Laboratory data

compound	density (experimental) [g/cm³]
NbI5 (monoclinic, 298 K)	5.32
Cu0.4Co0.6Fe2O4 (Fd-3m, ceramic, spinel, X-ray density)	5.37
FeAl6	3.407
Be (Im-3m, bcc, 1523 K)	1.806
PbCrO4 (crocoite, specific gravity of mineral)	6
PbCO3 (cerussite, printed as specific gravity)	6.55
As (299 K)	5.778
PbS (Fm-3m, galenite, solid at the melting point, 1392 K)	7.07
Ti4AlN3 (413 MAX phase, theoretical density from lattice parameters)	4.76
Cs2LiLaBr6 (Fm-3m, elpasolite, Ce-doped)	4.2
CaMg(CO3)2 (R-3, dolomite, 298 K)	2.872
Pr1.5Er1.5Si1.67Se7 (hexagonal, X-ray density)	6.2075
U3O8 (orthorhombic, theoretical (fully dense))	8.39
TaSi2 (P6222, C40)	9.08
Al(NH4)(SO4)2(H2O)12 (Pa-3, 298 K)	1.64
HgI2 (β (yellow, orthorhombic), 400 K)	6.094
CuSiF6(H2O)4	2.56
Ca5(PO4)3Cl (P63/m, chlorapatite, 298 K)	3.178
BiTeBr (P-3m1, hexagonal layered, 298 K)	6.9
CaCO3 (Pnma, aragonite)	2.947
Ca2SiO4 (orthorhombic, less dense of two orthorhombic polymorphs)	2.97
Pt (Fm-3m, fcc, 100 K)	21.555
FeAsS (arsenopyrite, given as specific gravity)	6
Kr (Fm-3m, fcc, 4 K)	3.09